Laboratory data

SrF2 (at 589 nm, 298 K) | measured | refractive index 1.442
Na5Al3F14 (at 589 nm, chiolite, in the basal plane, 298 K) | measured | refractive index 1.349
LiKPt(CN)4(H2O)3 (at 589 nm, greatest principal value) | measured | refractive index 2.0405
ZnSe (polycrystal, at 489 nm) | measured | refractive index 2.786
Mn3Al2(SiO4)3 (Ia-3d, at 589 nm, spessartine) | measured | refractive index 1.805
PbCl2 (at 546.1 nm, least principal value) | measured | refractive index 2.1992
H6CaFe(MoO4)4(PO4)(H2O)6 (at 589 nm, melkovite, approximate mean index) | measured | refractive index 1.838
Al (film, at 220 nm, 298 K) | measured | refractive index 0.14